Experimental results

Researchers measured BaO (Fm-3m, rock-salt) and found that its electronic permittivity is 3.8.